Measured properties

GdNi5 (P6/mmm, D2d) was studied experimentally, and its unit cell equals a = 4.9 Å, c = 3.98 Å. NiSb (NiAs type) was studied experimentally, and its unit cell equals a = 3.92 Å. CaNiSi2O6 (clinopyroxene) was studied experimentally, and its unit cell equals a = 9.734 Å, b = 8.891 Å, c = 5.228 Å. As measured, Ca3Mn2Ge3O12 (Ia-3d, garnet) is found to have a unit cell of a = 12.315 Å. As measured, Ti0.8O (I4/m, α-Ti1-xO (tetragonal), 298 K) is found to have a unit cell of c = 4.171 Å. KLiSO4 (P63, II, 298 K) was studied experimentally, and its unit cell equals a = 5.13 Å, c = 8.6 Å. As measured, Zn0.5Cd0.5B4O7 (powder) is found to have a unit cell of a = 13.983 Å, b = 8.127 Å, c = 8.646 Å. As measured, NaK2InSb2 is found to have a unit cell of a = 14.032 Å, b = 16.399 Å, c = 7.009 Å. Ba(Ba0.5Re0.5)O3 (tetragonal) was studied experimentally, and its unit cell equals a = 8.65 Å, c = 8.33 Å. ThSiSe (tetragonal) was studied experimentally, and its unit cell equals a = 4.012 Å, c = 17.5 Å. As measured, ZnMn2O4 (I41/amd, hetaerolite) is found to have a unit cell of a = 5.74 Å, c = 9.15 Å. RbB5H8O12 (298 K) was studied experimentally, and its unit cell equals a = 11.302 Å, b = 10.962 Å, c = 9.335 Å. K2Se (Fm-3m, fluorite or antifluorite) was studied experimentally, and its unit cell equals a = 7.691 Å. As measured, (SnSe)3.45VSe2 (film) is found to have a unit cell of c = 23.64 Å. As measured, In0.95Sb0.95Zn0.05S0.05 (F-43m, powder, sphalerite, 293 K) is found to have a unit cell of a = 6.451 Å. As measured, FeMoO4 (β (MnMoO4 type, monoclinic)) is found to have a unit cell of a = 10.29 Å, b = 9.394 Å, c = 7.072 Å. SiO2 (high cristobalite, cubic, 1573 K) was studied experimentally, and its unit cell equals a = 7.15 Å. Os2Ge3 (orthorhombic, Ru2Si3 type) was studied experimentally, and its unit cell equals a = 11.544 Å, b = 9.281 Å, c = 5.783 Å. NaCl (synthetic, melt-grown) was studied experimentally, and its unit cell equals a = 5.639 Å. BaSm0.5Pa0.5O3 (Fm-3m, (NH4)3FeF6 type) was studied experimentally, and its unit cell equals a = 8.792 Å. As measured, IrSn1.5S1.5 (skutterudite, pseudocubic cell) is found to have a unit cell of a = 8.706 Å. As measured, Mg1.0933Fe1.86V0.0467O4 (Fd-3m, ceramic, spinel, quenched from 900 C) is found to have a unit cell of a = 8.378 Å. As measured, NaAl11O17 (β-alumina) is found to have a unit cell of a = 5.584 Å, c = 22.45 Å. As measured, K0.70Sn2.70Bi11.30Se20 (monoclinic) is found to have a unit cell of a = 16.139 Å, b = 4.147 Å, c = 17.009 Å.